Experimental results

- Fe0.6Ni0.4 (P4/mmm, film, L1_0): saturation magnetisation (experimental) 1.8 T